Reported measurements

RbPbCl3 by measurement -> melting point 440 °C
Pb4B2O7 by measurement -> melting point 565 °C
SbCl3 by measurement -> melting point 73.4 °C
Li2BeF4 (incongruent) by measurement -> melting point 458 °C
TiC (fcc metal lattice) by measurement -> melting point 3080 °C
LaTe (Fm-3m, NaCl type) by measurement -> melting point 1800 °C
SO2(NH2)2 by measurement -> melting point 92.5 °C
Cd (hcp) by measurement -> melting point 320.9 °C
SrO (Fm-3m, rock salt) by measurement -> melting point 2700 °C
GeBi6Te10 (trigonal, incongruent) by measurement -> melting point 570 °C
FeNb4P (incongruent) by measurement -> melting point 1545 °C
Na3AlF6 (approximate) by measurement -> melting point 1009 °C
BaBiB11O19 (congruent) by measurement -> melting point 807 °C
OsO4 (yellow form) by measurement -> melting point 41 °C
NiAs (P63/mmc, NiAs type) by measurement -> melting point 968 °C
NOSO3F by measurement -> melting point 140 °C